{"formula": "Mg3Fe4Si8O22F2 (at 589 nm, least principal value)", "source": "experimental", "refractive index": 1.625}
{"formula": "CaCuSi4O10 (at 589 nm, tetragonal, in the basal plane)", "source": "experimental", "refractive index": 1.6354}
{"formula": "SiO2 (amorphous, film, at 633 nm, ion-beam sputtered, lowest value versus oxygen flow)", "source": "experimental", "refractive index": 1.475}
{"formula": "CaMg3(CO3)4 (R32, at 589 nm, huntite, natural sample with minor Sr, in the basal plane)", "source": "experimental", "refractive index": 1.6218}
{"formula": "CaF2 (average over directions)", "source": "experimental", "refractive index": 1.43}
{"formula": "Al4Si4O10(OH)8 (at 589 nm, kaolinite, single listed value for anisotropic crystal)", "source": "experimental", "refractive index": 1.56}
{"formula": "CaMnFe(PO4)2(OH)(H2O)2 (Pbca, at 589 nm, wilhelmvierlingite, middle principal value)", "source": "experimental", "refractive index": 1.664}
{"formula": "NaZn3(AsO4)(AsO3OH)2 (C2/c, at 589 nm, o'danielite, natural sample with 2.9% MgO, least principal value)", "source": "experimental", "refractive index": 1.745}
{"formula": "Al2SiO4F2 (at 589 nm, topaz, sherry-coloured, Thomas Range, greatest principal value)", "source": "experimental", "refractive index": 1.617}
{"formula": "Ge (at 75472 nm)", "source": "experimental", "refractive index": 4.0056}
{"formula": "Ca4(OH)2Si6O15(H2O)3 (at 589 nm, gyrolite, along c)", "source": "experimental", "refractive index": 1.536}
{"formula": "CaCO3 (R-3c, at 2172 nm, calcite, relative to air, in the basal plane, 291 K)", "source": "experimental", "refractive index": 1.621}